When Se (α-monoclinic) is measured, the monoclinic angle β is 90.81 °.
Researchers measured Tl2SnS3 (monoclinic, alternative cell setting, a and c interchanged) and found that its monoclinic angle β is 94.07 °.
When K3PCr4O16 is measured, the monoclinic angle β is 106.13 °.
When Pb(UO2)(TeO3)2 (moctezumite) is measured, the monoclinic angle β is 93.71 °.
When CaSiF6(H2O)2 (monoclinic) is measured, the monoclinic angle β is 99 °.
Researchers measured ScPO4(H2O)2 (kolbeckite) and found that its monoclinic angle β is 90.7 °.
When Ni2Mn1.372Fe0.02In0.608 (powder, 10M martensite, in mixture with 14M, derived from 2M cell, 298 K) is measured, the monoclinic angle β is 91.93 °.
Researchers measured Fe(UO2)2(PO4)2(H2O)8 (bassetite) and found that its monoclinic angle β is 90.53 °.
When NaNbGeO5 (low-temperature CaTiSiO5 type) is measured, the monoclinic angle β is 115.42 °.
Researchers measured KGd(WO4)2 (monoclinic) and found that its monoclinic angle β is 94.37 °.
When K2S4O6 (monoclinic) is measured, the monoclinic angle β is 102.1 °.
Researchers measured Na2In2SiS6 (monoclinic) and found that its monoclinic angle β is 108.15 °.
When Pb3As5S10 (rathite III) is measured, the monoclinic angle β is 90 °.
When Bi6Zn2Ta4O21 (L-BZT, low-temperature β, monoclinic zirconolite type) is measured, the monoclinic angle β is 100.38 °.
Researchers measured Sr8N5 (monoclinic) and found that its monoclinic angle β is 108 °.
Researchers measured Sr2(VO)(VO4)2 (monoclinic, I2/a setting) and found that its monoclinic angle β is 115.82 °.
Researchers measured NH4Ce(SO4)2(H2O)4 and found that its monoclinic angle β is 97.28 °.
Researchers measured Al6(AsO4)3(OH)9(H2O)13 (penberthycroftite, monoclinic, 298 K) and found that its monoclinic angle β is 93.96 °.
Researchers measured KAl2(H2P3O10)(P4O12) and found that its monoclinic angle β is 99.67 °.
Researchers measured BaPt(OH)6(H2O) (monoclinic) and found that its monoclinic angle β is 108.19 °.
When V2O4 (monoclinic) is measured, the monoclinic angle β is 122.6 °.
Researchers measured K2Ca5(SO4)6(H2O) (görgeyite) and found that its monoclinic angle β is 113.3 °.
Researchers measured Pd45Sn16Te39 (monoclinic) and found that its monoclinic angle β is 72.42 °.
Researchers measured Mn(UO2)2(PO4)2(H2O)8 (lehnerite, P21/n setting) and found that its monoclinic angle β is 90.18 °.
Researchers measured FeSbTe (arsenopyrite type, 298 K) and found that its monoclinic angle β is 114.1 °.
When Cs2(UO2)2V2O8(H2O)1 (margaritasite) is measured, the monoclinic angle β is 106.01 °.
When KFe(SO4)2(H2O)4 (goldichite) is measured, the monoclinic angle β is 101.8 °.
When Cr(HP2O7)(NH3)3(H2O)(H2O)2 (mer isomer) is measured, the monoclinic angle β is 103.92 °.
Researchers measured H3AsO4(H2O)0.5 and found that its monoclinic angle β is 111.1 °.
When FeSO4(H2O)7 (melanterite, 298 K) is measured, the monoclinic angle β is 105.57 °.
When Li2SnO3 (β) is measured, the monoclinic angle β is 100.35 °.
Researchers measured LiP and found that its monoclinic angle β is 117.1 °.